Experimental results

UNBr (P4/nmm, PbFCl type) by measurement -> unit cell a = 3.944 Å, c = 7.95 Å
Mn (I4/mmm, γ, face-centred tetragonal cell) by measurement -> unit cell a = 3.77 Å, c = 3.53 Å
Re6Te15 (Pcab setting) by measurement -> unit cell a = 12.958 Å, b = 13.034 Å, c = 14.24 Å
Ge (Fd-3m, diamond, 300 K) by measurement -> unit cell a = 5.65 Å
FeSb2 (marcasite) by measurement -> unit cell a = 5.81 Å, b = 6.49 Å, c = 3.19 Å
Ga2Sn2S5 (orthorhombic) by measurement -> unit cell a = 12.419 Å
Al15Gd2Ni3 (orthorhombic) by measurement -> unit cell a = 4.07 Å, b = 16.01 Å, c = 27.24 Å
Ca2SiO4 (belite γ, Pbnm setting) by measurement -> unit cell a = 5.082 Å, b = 11.224 Å, c = 6.764 Å
Nb2O5 (T) by measurement -> unit cell a = 6.17 Å, b = 29.25 Å, c = 3.928 Å
PtSn2 (Fm-3m, C1) by measurement -> unit cell a = 6.433 Å
Ca2Al2SiO7(H2O)8 (R-3m, strätlingite, 3R polytype) by measurement -> unit cell a = 5.753 Å, c = 37.82 Å
Ce2Fe9.40Mn7.60 (P63/mmc, Th2Ni17 type) by measurement -> unit cell a = 8.502 Å, c = 8.381 Å
Tl2Ba2Ca3Cu4O12 (tetragonal, unspecified oxygen excess) by measurement -> unit cell a = 3.85 Å, c = 41.984 Å
EuAl1.2TmSi2.8O1.2N5.8 (hexagonal) by measurement -> unit cell a = 6.044 Å, c = 9.821 Å
PtIn2 (cubic) by measurement -> unit cell a = 6.366 Å
ZnF2(H2O)4 (P21ab setting) by measurement -> unit cell a = 7.544 Å, b = 12.641 Å, c = 5.292 Å
ZrSiS (tetragonal) by measurement -> unit cell c = 8.07 Å
Mg6Cr2(OH)16CO3(H2O)4 (stichtite, supercell, 2 a0) by measurement -> unit cell a = 6.169 Å
Ti3B4 (orthorhombic) by measurement -> unit cell a = 13.73 Å, b = 3.04 Å, c = 3.259 Å
AuZn (Pm-3m, CsCl type (B2)) by measurement -> unit cell a = 3.152 Å
Cd2Hg2Br2S2 (orthorhombic) by measurement -> unit cell a = 9.053 Å, b = 18.467 Å, c = 4.635 Å
GaAs0.25Sb0.75 (film) by measurement -> unit cell a = 5.99 Å
Nb0.505Zr0.485Mo0.010 (Im-3m, polycrystal, bcc β solid solution, quenched, nominal composition) by measurement -> unit cell a = 3.439 Å
ZnTh(NO3)6(H2O)8 by measurement -> unit cell a = 9.08 Å, b = 8.75 Å, c = 13.63 Å